Values from experiment

Bi (in the basal plane, 273 K) by measurement -> Seebeck coefficient -55.4 μV/K
Na0.5CoO2 (approximate value, 300 K) by measurement -> Seebeck coefficient 100 μV/K
Sb2Te3 (film, 2.6e+19 carriers per cm³, p-type, in film plane, mixed (00l) + (1011) orientation, 298 K) by measurement -> Seebeck coefficient 130 μV/K
NbCoSn (4.8e+20 carriers per cm³, nearly single-phase, directionally solidified, approximate temperature, 900 K) by measurement -> Seebeck coefficient -250 μV/K
Ag0.03Sn0.97Se (polycrystal, 9e+18 carriers per cm³, p-type, perpendicular to pressing direction, sample density 5.56 g/cm3, 850 K) by measurement -> Seebeck coefficient 266.2 μV/K
Cu2S (7.4e+19 carriers per cm³, p-type, 300 K) by measurement -> Seebeck coefficient 90 μV/K
Ba8Ga16Si30 (8.7e+20 carriers per cm³, type I clathrate, n-type, 298 K) by measurement -> Seebeck coefficient -47 μV/K
Sr0.92La0.08TiO3 (1e+21 carriers per cm³, perovskite, approximate value, n-type, 300 K) by measurement -> Seebeck coefficient -150 μV/K
Cs2SnI6 (Fm-3m, 1e+14 carriers per cm³, K2PtCl6 type, p-type, doped with SnI2, 298 K) by measurement -> Seebeck coefficient 1900 μV/K
(NaCl)0.005Sn0.995Se (polycrystal, 4e+19 carriers per cm³, p-type, perpendicular to pressing direction, 810 K) by measurement -> Seebeck coefficient 228.6 μV/K
TiO (1400 K) by measurement -> Seebeck coefficient -12.5 μV/K
Bi2Te3 (film, 6.5e+19 carriers per cm³, n-type, in film plane, mixed (00l) + (110) orientation, 298 K) by measurement -> Seebeck coefficient -228 μV/K
Mo (300 K) by measurement -> Seebeck coefficient 5.57 μV/K
TlMnSe2 (p-type, metallic conductivity, 88 K) by measurement -> Seebeck coefficient 77 μV/K
Tl2Mo6Se6 (near-constant high-temperature value, along c) by measurement -> Seebeck coefficient -40 μV/K
CdSb (polycrystal, 6.3e+18 carriers per cm³, p-type, 0.1% Ag doped, carrier density at 90 K, 298 K) by measurement -> Seebeck coefficient 280 μV/K